Reported measurements

In the laboratory, Cu (pure, annealed) shows a Poisson's ratio of 0.343.

In the laboratory, Si3N4 (ceramic, hot-pressed, 99-100% dense) shows a Poisson's ratio of 0.27.

According to lab measurements, CaCO3 (calcite, isotropic polycrystalline average) has a Poisson's ratio of 0.32.

According to lab measurements, BeO (P63mc, wurtzite, Hill average from single-crystal constants, 298 K) has a Poisson's ratio of 0.204.

According to lab measurements, NaCl (isotropic aggregate average, 300 K) has a Poisson's ratio of 0.256.

In the laboratory, Y3Fe5O12 (Ia-3d, garnet, Hill average of single-crystal elastic constants, 293 K) shows a Poisson's ratio of 0.294.

According to lab measurements, TiB2 (hexagonal) has a Poisson's ratio of 0.104.

According to lab measurements, Zn (rolled) has a Poisson's ratio of 0.25.